Experimental results

## NaLiAl7.67B3Si6O27(OH)4 (elbaite (tourmaline type))
Lab-measured results
unit cell: a = 15.84 Å